[measured] Mg2SiO4 (powder, β, 300 K): heat capacity = 114 J/(mol K)